Measured properties

TmFeO3 (Pnma, shortest of three Fe-O distances, for Fe-O) | experimental | bond length 2.003 Å
Sm2O2SO4 (C2/c, powder, monoclinic C2/c, shortest of several RE-O distances, for Sm-O) | experimental | bond length 2.21 Å
Ce4Sb3 (I-43d, Th3P4 type, minimum Ce-Ce spacing, for Ce-Ce) | experimental | bond length 3.54 Å
TiB2 (for B-B) | experimental | bond length 1.746 Å
S (orthorhombic, within S8 rings, for S-S) | experimental | bond length 2.06 Å
Th2Zn17 (R-3m, Th2Zn17 type, for Th-Zn) | experimental | bond length 3.01 Å
SiO2 (P3121, α quartz, two shorter bonds of the tetrahedron, for Si-O) | experimental | bond length 1.61 Å
YC2 (C2 dumbbell, for C-C) | experimental | bond length 1.271 Å
NbS3 (S-S pair, for S-S) | experimental | bond length 2.05 Å
Na2SiO3 (mean, non-bridging O (bonded to metal), for Si-O) | experimental | bond length 1.57 Å
RhAs3 (Im-3, skutterudite, longer side of pnicogen rectangle, for As-As) | experimental | bond length 2.569 Å
Cd (P63/mmc, hcp, for Cd-Cd) | experimental | bond length 2.96 Å
AgSmZnP2 (P-3m1, for Sm-P) | experimental | bond length 2.895 Å
Cs0.9(UO2)OCl0.9 (3 Cl neighbours, for Cs-Cl) | experimental | bond length 3.5 Å
Zn2Te3O8 (shortest Te-O distance, Te(2) site, for Te-O) | experimental | bond length 1.88 Å
Ru(SO3H)2(NH3)4 (P21/c, for Ru-S) | experimental | bond length 2.2785 Å
VI2 (P-3m1, CdI2 type, for V-I) | experimental | bond length 2.85 Å
K2W2O7 (P21/c, shortest bond in distorted octahedron, for W-O) | experimental | bond length 1.75 Å
BaGa2Si2O8 (C2/c, feldspar (celsian-like), mean, possible Ga/Si disorder, for Ga-O) | experimental | bond length 1.805 Å
ZrC (Fm-3m, rock-salt, for Zr-C) | experimental | bond length 2.341 Å
TcCl4 (shortest (terminal) of three M-X distances in the MX6 octahedron, for Tc-Cl) | experimental | bond length 2.242 Å
Ce (P63/mmc, hcp, for Ce-Ce) | experimental | bond length 3.65 Å
HgSb4S8 (livingstonite, shortest bond at Sb(IV) site, for Sb-S) | experimental | bond length 2.54 Å
Ru(SO3H)2(NH3)4 (P21/c, to N(1), for Ru-N) | experimental | bond length 2.141 Å
Ca2IAs (for Ca-I) | experimental | bond length 3.408 Å
Tl2Ba2CaCu2O8 (equatorial Cu-O, for Cu-O) | experimental | bond length 1.929 Å
K3N(SO3)3(H2O)2 (Pnma, S(3) site, for N-S) | experimental | bond length 1.7 Å
La2Se3 (Th3P4 type, for La-Se) | experimental | bond length 3.135 Å
CuBr (tetrahedral structure, zinc blende or wurtzite, for Cu-Br) | experimental | bond length 2.46 Å
Ag2O (for Ag-O) | experimental | bond length 2.044 Å
LuC2 (I4/mmm, CaC2 type, for Lu-C, 297 K) | experimental | bond length 2.344 Å
MgAs4 (P41212, shortest As-As distance, for As-As) | experimental | bond length 2.41 Å